Experimental results

SmCo3NiB | experimental | saturation moment per atom 0.42 μB
Co0.2Ni0.5Fe2.3O4 (10 K) | experimental | saturation moment per atom 0.43 μB
Co3Sn2S2 (shandite) | experimental | saturation moment per atom 0.13 μB
U3As4 (I-43d, Th3P4 type, along [111]) | experimental | saturation moment per atom 0.78 μB
Fe2.65N (ε) | experimental | saturation moment per atom 1 μB
Sn0.95Co0.05O2 (P42/mnm, film, rutile, oxygen-deficient, pulsed laser deposited on R-plane sapphire, 300 K) | experimental | saturation moment per atom 0.12 μB
Pt0.937Fe0.063 | experimental | saturation moment per atom 0.33 μB
Co2MnSi (Fm-3m, L2_1 Heusler) | experimental | saturation moment per atom 1.2 μB
Ho | experimental | saturation moment per atom 10 μB